Reported measurements

Au (electroformed, conventional sulfite bath) was studied experimentally, and its Vickers hardness equals 143 kgf/mm².